formula & method & linear thermal expansion coefficient [10⁻⁶/K] \\
\hline
MgO (ceramic, sintered, 98.8% purity, 293 to 1273 K) & experiment & 14 \\
MgO (473 K) & experiment & 12 \\
ZrW2O8 (Pa-3, β, cubic, 400 to 700 K) & experiment & -5.5 \\
La0.8Sr0.2Ga0.8Mg0.2O3 (ceramic, perovskite, oxygen-deficient, O3-delta, 300 to 1473 K) & experiment & 12 \\
La0.99Sr0.01Nb0.99Al0.01O4 (I41/a, tetragonal scheelite-type, average above the monoclinic-tetragonal transition; slightly oxygen-deficient (O4-delta)) & experiment & 6.4 \\
Al0.2Zr0.9Mg0.9W3O12 (powder, orthorhombic, after release of crystal water, along b, 403 to 923 K) & experiment & 4.4 \\
BeO (along a, 301 to 1405 K) & experiment & 9.9 \\
Ti3AlC2 (312 MAX phase, along c) & experiment & 11 \\
Mg2Al4Si5O18 (cordierite (hexagonal), along c, 298 to 873 K) & experiment & -1.8 \\
Be (in the basal plane, 323 K) & experiment & 14 \\
Mg (polycrystal, 273 to 373 K) & experiment & 26 \\
Al2O3 (α (sapphire), in the basal plane, 296 K) & experiment & 5 \\
SrAl2Si2O8 (monocelsian) & experiment & 3 \\
C (graphite, 298 to 1873 K) & experiment & 3.3 \\
Cu (873 K) & experiment & 21 \\
Ba8Au6Ge40 (clathrate type I, 150 to 300 K) & experiment & 12 \\
Mg (polycrystal, 123 K) & experiment & 18 \\
Sm0.7Sr0.3MnO3 & experiment & 9.9 \\
ZnO (P63mc, wurtzite, in the basal plane, 273 to 673 K) & experiment & 5.5 \\
La3Ga5.5Ta0.5O14 (langasite type, in the basal plane) & experiment & 6.1 \\
ZrC (293 to 1373 K) & experiment & 6.7 \\
Se (hexagonal (gray)) & experiment & 37 \\
C (graphite, along a, 2000 K) & experiment & 1.2 \\
AlSb (F-43m, sphalerite) & experiment & 4.9 \\
Si3N4 (ceramic, gas-pressure sintered) & experiment & 3.5 \\
RbCl (298 K) & experiment & 36 \\
Er (P63/mmc, hcp, 298 to 1273 K) & experiment & 13 \\
ZrScW2PO12 (polycrystal, orthorhombic, Pnca setting, along c, 303 to 873 K) & experiment & -2.8 \\
ScGaW3O12 (macroscopic (bulk body) expansion, not intrinsic lattice value) & experiment & -5 \\
Al2O3 (ceramic, 99.5% purity, 313 to 673 K) & experiment & 6.8 \\
Ag (mean linear coefficient, 273 to 373 K) & experiment & 19 \\
K (bcc, 273 to 323 K) & experiment & 80 \\